Laboratory data

compound	heat capacity (experimental) [J/(mol K)]
Yb (300 K)	26.6